## In53Pd33Dy14 (Im-3, 1/1 approximant, Tsai-type)
Lab-measured results
unit cell: a = 15.02 Å

## Mg2Si (Fm-3m, CaF2 type, 300 K)
Lab-measured results
unit cell: a = 6.35 Å

## InBi (P4/nmm, tetragonal PbO (B10) type)
Lab-measured results
unit cell: c = 4.77 Å

## ZrNiH2.98 (CrB type)
Lab-measured results
unit cell: a = 3.53 Å, b = 10.48 Å, c = 4.3 Å

## Cu9S8 (yarrowite)
Lab-measured results
unit cell: a = 3.8 Å, c = 67.26 Å

## Fe0.178Ni0.822 (292 K)
Lab-measured results
unit cell: a = 3.54 Å

## Ga2Te3 (cubic)
Lab-measured results
unit cell: a = 5.9 Å

## Co2MnAl (bulk)
Lab-measured results
unit cell: a = 5.76 Å

## Yb2Ni2Al (Mo2NiB2 type)
Lab-measured results
unit cell: a = 8.22 Å, b = 5.33 Å, c = 4.12 Å

## K2TcBr6 (Fm-3m, K2PtCl6 type)
Lab-measured results
unit cell: a = 10.37 Å

## Cu5Te3 (room-temperature Cu2Te-type hexagonal superstructure, tripled a and c axes, Te-rich Cu2Te phase with 37.5 at.% Te, 298 K)
Lab-measured results
unit cell: a = 12.45 Å, c = 21.56 Å

## ErOBr (P4/nmm, PbFCl type)
Lab-measured results
unit cell: a = 3.82 Å, c = 8.26 Å